Laboratory data

- Re (hcp, marked uncertain, 298 K): standard entropy (experimental) 37 J/(mol K)
- Pr (P63/mmc, α, double close-packed hexagonal, 298 K): standard entropy (experimental) 74 J/(mol K)
- TiO2 (P42/mnm, rutile, 298 K): standard entropy (experimental) 51 J/(mol K)
- CaO (Fm-3m, lime, 298.15 K): standard entropy (experimental) 38 J/(mol K)
- CrCl2 (298 K): standard entropy (experimental) 114 J/(mol K)
- PtS (tetragonal, 298 K): standard entropy (experimental) 55 J/(mol K)
- Sr2SiO4 (Pnma, orthorhombic, 298 K): standard entropy (experimental) 153 J/(mol K)
- BaBr2 (Pnma, C23, 298 K): standard entropy (experimental) 148 J/(mol K)